Some typical values of the forbidden gap are 0 eV for Ti70Nb30 and 2.05 eV for FeNbO4.